Experiment gives Ag (atomization enthalpy at 298 K, 298 K) a cohesive energy of 285 kJ/mol.
Experiments find that Ru (atomisation enthalpy at 298 K, 298 K) has a cohesive energy of 643 kJ/mol.
Experiments find that Tm (hexagonal close-packed, sublimation enthalpy, 298 K) has a cohesive energy of 244 kJ/mol.
Experiment gives Na (heat of sublimation) a cohesive energy of 107 kJ/mol.
Experiment gives Cr (atomisation energy) a cohesive energy of 397 kJ/mol.
Experiment gives Yb (enthalpy of atomisation at 298 K, 298 K) a cohesive energy of 152 kJ/mol.
Experiments find that Al (atomisation enthalpy at 298 K, from standard state, 298 K) has a cohesive energy of 330 kJ/mol.
Experiments find that Li (Im-3m, A2 (bcc), enthalpy of sublimation at 298 K, 298 K) has a cohesive energy of 159 kJ/mol.
Experiment gives Sr (standard enthalpy of atomization, not 0 K) a cohesive energy of 164 kJ/mol.
Experiments find that Li (enthalpy of atomization at 298 K, 298 K) has a cohesive energy of 162 kJ/mol.
Experiment gives Hg (solid, 0 K) a cohesive energy of 64 kJ/mol.
Experiment gives Y (heat of sublimation at 25 C, 298 K) a cohesive energy of 425 kJ/mol.
Experiment gives Ir (enthalpy of atomisation at 298 K, not 0 K, 298 K) a cohesive energy of 669 kJ/mol.
Experiments find that Tb has a cohesive energy of 393 kJ/mol.
Experiment gives P (white, enthalpy of atomisation at 298.15 K, 298.15 K) a cohesive energy of 315 kJ/mol.
Experiments find that Rb (standard enthalpy of atomization) has a cohesive energy of 81 kJ/mol.
Experiments find that Fe (standard enthalpy of atomization, 298 K) has a cohesive energy of 418 kJ/mol.
Experiment gives Tb (atomisation enthalpy at 298 K from standard-state element, 298 K) a cohesive energy of 389 kJ/mol.
Experiments find that In (atomization enthalpy at 298 K, 298 K) has a cohesive energy of 244 kJ/mol.
Experiments find that V (enthalpy of atomization at 298 K, 298 K) has a cohesive energy of 515 kJ/mol.
Experiment gives Pd (standard enthalpy of atomisation) a cohesive energy of 377 kJ/mol.
Experiments find that Sb (sublimation enthalpy, 298 K) has a cohesive energy of 268 kJ/mol.
Experiments find that Li2O (atomization energy of the solid, per formula unit) has a cohesive energy of 1170 kJ/mol.
Experiments find that Ga (enthalpy of atomisation at 298.15 K, 298.15 K) has a cohesive energy of 277 kJ/mol.
Experiments find that Pt (enthalpy of formation of monatomic gas at 298 K, 298 K) has a cohesive energy of 566 kJ/mol.
Experiment gives Te (standard enthalpy of atomization at 25 C, most stable form, 298 K) a cohesive energy of 199 kJ/mol.
Experiments find that Cu (atomization enthalpy at 25 C, 298 K) has a cohesive energy of 337 kJ/mol.
Experiments find that Pr (atomization enthalpy at 298.15 K, not 0 K, 298.15 K) has a cohesive energy of 373 kJ/mol.
Experiment gives Pr (standard enthalpy of atomization, 298 K) a cohesive energy of 356 kJ/mol.
Experiment gives Y (0 K) a cohesive energy of 424 kJ/mol.
Experiment gives Be (enthalpy of atomisation) a cohesive energy of 324 kJ/mol.
Experiments find that Rb (standard atomisation enthalpy, 298 K) has a cohesive energy of 82 kJ/mol.